Values from experiment

composition, source, unit cell
CaBPO5 (trigonal), experimental, a = 6.68 Å
"Pb9Cu8Ag3Cl21(OH)16(H2O) (I4/mmm, boleite)", experimental, "a = 15.27 Å, c = 60.94 Å"
"Th3Ge2 (P4/mbm, Th3Si2 type)", experimental, a = 7.971 Å
"YBO3 (vaterite type, orthorhombic cell, possibly hexagonal)", experimental, "a = 3.777 Å, b = 6.542 Å, c = 8.81 Å"